composition & method & hole mobility [m²/(V s)] \\
\hline
CdS (300 K) & experiment & 0.0018 \\
AlSb (F-43m, zincblende, highest reported value, Hall, 300 K) & experiment & 0.055 \\
AlSb (zincblende, 298 K) & experiment & 0.04 \\
Si (intrinsic, 300 K) & experiment & 0.038 \\
PbS (77 K) & experiment & 1.5 \\
GaP (F-43m, zincblende, highest value, Hall, 300 K) & experiment & 0.015 \\
PbTe (300 K) & experiment & 0.08 \\
Pb0.8Sn0.2Te (Fm-3m, NaCl type, 77 K) & experiment & 2.5 \\
Si (Fd-3m, diamond, highest value, Hall, 300 K) & experiment & 0.05 \\
Te (purest samples) & experiment & 0.12 \\
Si (Fd-3m, diamond, 293 K) & experiment & 0.0425 \\
PbTe (1.6e+18 carriers per cm³, p-type, undoped interior after ZrCl4 vapour anneal, Hall, 298 K) & experiment & 0.09 \\
Sn (Fd-3m, α, diamond, approximate value, 300 K) & experiment & 0.24 \\
AlSb (lightly doped, 298 K) & experiment & 0.04 \\
Sn (gray tin, 298 K) & experiment & 0.24 \\
SiC (4H) & experiment & 0.011 \\